{"formula": "KFe3(SO4)2(OH)6 (jarosite, synthesized at 95 C, then heated to 200 C)", "source": "measured", "unit cell": "a = 7.3 Å, c = 17.216 Å"}
{"formula": "Pr1.85Ce0.15CuO4 (I4/mmm, T', slightly oxygen deficient (O4-y))", "source": "measured", "unit cell": "a = 3.961 Å, c = 12.217 Å"}
{"formula": "Ge", "source": "measured", "unit cell": "a = 5.656 Å"}
{"formula": "Y3Al5O12 (Ia-3d, powder, garnet)", "source": "measured", "unit cell": "a = 11.98 Å"}
{"formula": "H2O (R-3, ice II, hexagonal cell of 36 molecules, sample recovered at low temperature)", "source": "measured", "unit cell": "a = 12.97 Å, c = 6.25 Å"}
{"formula": "Se (metallic, hexagonal A8, 298 K)", "source": "measured", "unit cell": "a = 4.364 Å, c = 4.959 Å"}
{"formula": "Tm (P63/mmc, hcp, 298 K)", "source": "measured", "unit cell": "a = 3.538 Å, c = 5.551 Å"}
{"formula": "BaHPO4 (orthorhombic)", "source": "measured", "unit cell": "a = 4.619 Å, b = 14.11 Å, c = 17.13 Å"}